Values from experiment

In the laboratory, LiNbO3 (clamped, along c) shows a static permittivity of 27.3. In the laboratory, CaNdAlO4 (microwave, in the basal plane) shows a static permittivity of 18. In the laboratory, Ba0.5Sr0.5TiO3 (film, average over 1-20 GHz, annealed film on (100) LaAlO3) shows a static permittivity of 1500. In the laboratory, BaDy0.5Nb0.5O3 (ceramic, microwave frequency) shows a static permittivity of 39. According to lab measurements, Sr8Ce2Ti11O34 (ceramic, microwave frequency) has a static permittivity of 167. According to lab measurements, Al(OH)3 (powder, gibbsite, commercial filler grade) has a static permittivity of 7. In the laboratory, ZnTiO3 (ceramic, hexagonal, microwave frequency, sol-gel, sintered at 930 C) shows a static permittivity of 19. According to lab measurements, LiNbO3 (R3c, clamped, congruent composition, in the basal plane, 298 K) has a static permittivity of 44.3.